Laboratory data

## AgNO3 (calcite type (NaNO3 structure), hexagonal cell, 483 K)
Measured results
unit cell: a = 5.174 Å, c = 17.018 Å

## FeO(OH) (lepidocrocite)
Measured results
unit cell: b = 12.5 Å

## Ga0.47Pd2Sb0.53 (hexagonal)
Measured results
unit cell: a = 7.037 Å, c = 3.319 Å

## DyBa2Cu3O7 (orthorhombic)
Measured results
unit cell: a = 3.828 Å, b = 3.889 Å, c = 11.668 Å

## Ba2NiF6 (tetragonal)
Measured results
unit cell: a = 4.054 Å, c = 16.341 Å

## IrSc (Pm-3m, CsCl type)
Measured results
unit cell: a = 3.205 Å

## AlAs (F-43m, sphalerite, 300 K)
Measured results
unit cell: a = 5.668 Å

## BiFeO3 (R3c, ceramic, 298 K)
Measured results
unit cell: a = 5.571 Å, c = 13.872 Å

## Fe3O4 (spinel)
Measured results
unit cell: a = 8.391 Å

## Ca8Mn10(SiO4)3(Si3O10)3(OH)10(H2O)4 (orientite, Bbmm setting)
Measured results
unit cell: a = 9.074 Å, b = 19.13 Å, c = 6.121 Å

## CaTiO3 (orthorhombic perovskite, 298 K)
Measured results
unit cell: a = 5.367 Å, b = 7.644 Å, c = 5.444 Å

## Y4CoB13 (P4/mnc, 298 K)
Measured results
unit cell: a = 7.324 Å, c = 6.92 Å

## Cu(N3)2
Measured results
unit cell: a = 13.481 Å, b = 3.084 Å, c = 9.076 Å

## Ti3Se4 (Cr3Se4 type)
Measured results
unit cell: a = 6.35 Å

## SrBi2Ta1.9W0.1O9 (ceramic, sintered at 1200 C)
Measured results
unit cell: a = 5.527 Å, b = 5.52 Å, c = 25.058 Å

## BaMnCrF7 (BaMnFeF7 type)
Measured results
unit cell: a = 5.514 Å, b = 10.978 Å, c = 9.192 Å

## Gd6Mn23H22
Measured results
unit cell: a = 12.97 Å

## FeTa2O6 (P42/mnm, tapiolite, natural mineral)
Measured results
unit cell: a = 4.745 Å, c = 9.21 Å

## YFe10.5V1.5 (I4/mmm, ThMn12 type)
Measured results
unit cell: a = 8.47 Å, c = 4.77 Å

## MnF2 (P42/mnm, rutile)
Measured results
unit cell: a = 4.873 Å

## Cu3N (cubic)
Measured results
unit cell: a = 3.8 Å

## Co(NO)2(S3N)
Measured results
unit cell: a = 6.164 Å, b = 15.32 Å, c = 7.349 Å

## FeCl2(H2O)2
Measured results
unit cell: a = 7.352 Å, b = 8.56 Å, c = 3.636 Å

## KSrPO4 (hexagonal)
Measured results
unit cell: a = 10.72 Å